Sb2S3 (D5_8 type) was studied experimentally, and its unit cell equals a = 11.22 Å, b = 11.3 Å, c = 3.84 Å.
Sc (P63/mmc, hcp (A3)) was studied experimentally, and its unit cell equals a = 3.31 Å, c = 5.25 Å.
As measured, Sn2P2Se6 (monoclinic) is found to have a unit cell of b = 7.679 Å.
As measured, Ca18Mg2H2(PO4)14 (R3c, whitlockite) is found to have a unit cell of a = 10.35 Å, c = 37.085 Å.
Mg32Zn26.76Al22.24 (Im-3, D8e (Mg32X49 type)) was studied experimentally, and its unit cell equals a = 14.16 Å.
As measured, LiZn0.5Ti1.5O4 (spinel, superstructure) is found to have a unit cell of a = 8.37 Å.
As measured, SbCl3 (Pbnm setting) is found to have a unit cell of a = 6.37 Å, b = 8.12 Å, c = 9.47 Å.
Ba2HgUO6 (cubic ordered perovskite, cubic or slightly distorted cubic) was studied experimentally, and its unit cell equals a = 8.83 Å.
As measured, UNCl (P4/nmm, PbFCl type) is found to have a unit cell of a = 3.979 Å, c = 6.811 Å.
Ti2B5 was studied experimentally, and its unit cell equals a = 2.98 Å, c = 13.98 Å.
As measured, GaYb (P4/mmm, AuCu type) is found to have a unit cell of a = 4.83 Å, c = 3.84 Å.
As measured, Li7PN4 (P-43n) is found to have a unit cell of a = 9.365 Å.
Mn0.73V0.20Se (α-MnSe type, V solubility limit at 1150 C, cation vacancies) was studied experimentally, and its unit cell equals a = 5.426 Å.
As measured, Eu1.45Y0.45Ca1.1Fe3.9Si0.6Ge0.5O12 (Ia-3d, film, garnet, LPE film) is found to have a unit cell of a = 12.385 Å.
As measured, Ca2Al4Si8O24(H2O)13 (R-3m, chabazite) is found to have a unit cell of a = 13.78 Å, c = 14.97 Å.
As measured, Dy6MnSi2S14 (hexagonal) is found to have a unit cell of a = 9.84 Å, c = 5.63 Å.